Measured properties

Task: give the experimental result for GaAs (acceptor, Cr d4/d3 level, optical threshold, semi-insulating sample, for Cr, 77 K).
Answer: defect level below the conduction band 0.75 eV

Q: What defect level below the conduction band has been measured for Si (donor, interstitial, for Mn)?
A: 0.42 eV.

Q: What defect level below the conduction band has been measured for Si (double donor, singly ionized substitutional Se (A-center), for Se)?
A: 0.59 eV.

Q: What defect level below the conduction band has been measured for GaAs (donor, low-temperature-grown GaAs, EB4-related trap, for As antisite (As on Ga site))?
A: 0.65 eV.

Q: What defect level below the conduction band has been measured for KCl (thermal ionization energy of F' centre, from thermal lifetime, for F' centre (anion vacancy with two electrons))?
A: 0.54 eV.

Q: What defect level below the conduction band has been measured for Si (charge transition (=/-), for divacancy)?
A: 0.23 eV.

Task: give the experimental result for Si (charge transition =/-, for divacancy).
Answer: defect level below the conduction band 0.23 eV

Task: give the experimental result for Si (deep donor, proton-irradiated n-type, for Si-P3 defect).
Answer: defect level below the conduction band 0.47 eV

Task: give the experimental result for Si (acceptor (uncertain), for CoHx complex).
Answer: defect level below the conduction band 0.22 eV

Q: What defect level below the conduction band has been measured for Si (single acceptor, substitutional Co, n-type, for Co)?
A: 0.39 eV.

Task: give the experimental result for GaP (deep acceptor, V3+/V2+, n-type, for V).
Answer: defect level below the conduction band 0.58 eV

Q: What defect level below the conduction band has been measured for Si (acceptor, planar part-of-hexagonal-ring (PHR) configuration, for trivacancy)?
A: 0.46 eV.